Experiments find that Pu (Im-3m, ε, bcc) has a melting point of 639.5 °C.

Experiment gives Mn5Si3 a melting point of 1283.2 °C.

Experiment gives Zn (polycrystal, 99.993% Zn, cast) a melting point of 419.46 °C.

Experiment gives BH3CO a melting point of -137 °C.